Values from experiment

- NaBr(H2O)2: density (experimental) 2.2 g/cm³